{"formula": "BN (polycrystal, hexagonal, BN ceramic, perpendicular to base plane, along c)", "source": "experimental", "thermal conductivity [W/(m K)]": 1.3}
{"formula": "NaCl (293 K)", "source": "experimental", "thermal conductivity [W/(m K)]": 6.978}
{"formula": "BeO (ceramic, 99.5% pure, 293 K)", "source": "experimental", "thermal conductivity [W/(m K)]": 242}
{"formula": "C (Fd-3m, diamond, approximate value, 298 K)", "source": "experimental", "thermal conductivity [W/(m K)]": 1000}
{"formula": "LiLuF4 (I41/a, scheelite, undoped, along c)", "source": "experimental", "thermal conductivity [W/(m K)]": 6.3}
{"formula": "Mg2Ge (undoped, 298 K)", "source": "experimental", "thermal conductivity [W/(m K)]": 13}
{"formula": "CdGeAs2 (alternative value 6.69)", "source": "experimental", "thermal conductivity [W/(m K)]": 4.18}
{"formula": "Tc (273 to 373 K)", "source": "experimental", "thermal conductivity [W/(m K)]": 50.2}